Reported measurements

| composition | melting point [°C], measured |
|---|---|
| ZrO2 | 2675 |
| CsTiCl4 | 781 |
| CdF2 (Fm-3m, CaF2 type) | 1072 |
| CaCr2O4 | 2160 |
| Pb5S2I6 (incongruent, peritectic decomposition) | 418 |
| Ag2SO4 | 650 |
| ZnO | 1975 |
| Sm(NO3)3(H2O)6 | 79 |
| Cu12.31As4S13 (tennantite) | 665 |
| BiBO3 | 685 |
| KReO4 | 553 |
| Ag0.96Pd0.04 | 985 |
| Mn2Sb | 919 |
| Pr6O11 | 2042 |
| MnSi (congruent) | 1275 |
| Rh (Fm-3m, fcc) | 1960 |